Values from experiment

Ag1.2Cu0.8Se (stoichiometric composition, 673 K) | measured | electron mass 0.08 m_e
GaAs (n-type, carriers 4.9e17 to 1.12e18 cm-3) | measured | electron mass 0.078 m_e
Si (band curvature mass, one valley, transverse, 298 K) | measured | electron mass 0.192 m_e
SnS (density-of-states, approximate) | measured | electron mass 0.45 m_e